| formula | Young's modulus [GPa], lab-measured |
|---|---|
| ZrSiO4 (I41/amd, ceramic, zircon, sintered product) | 226 |
| Gd | 55.8 |
| SiO2 (amorphous, fused quartz) | 72.5 |
| (ZrO2)0.98(Y2O3)0.02 (ceramic, tetragonal, TZP, 2 mol% Y2O3, minor cubic phase) | 200 |
| Al2O3 (sapphire, fibre, tensile modulus) | 470 |
| SiC (ceramic, sintered) | 392 |
| SiO2 (film, sputtered) | 92 |
| Gd10(SiO4)6O3 (P63/m, oxyapatite) | 155.4 |
| W (Im-3m, bcc) | 396 |
| Al2O3 (ceramic, 99% alumina) | 380 |
| Y3Al5O12 (garnet, Nd-doped, about 1%) | 280 |
| Cu (fcc, derived from single-crystal elastic constants, along [331]) | 143.6 |
| Na (Im-3m, bcc) | 6.79 |
| Pd (Fm-3m, fcc) | 123 |
| Al2O3 (ceramic, dense-sintered, 1523 K) | 237.32 |
| Al2O3 (ceramic, hot-pressed, typical value) | 400 |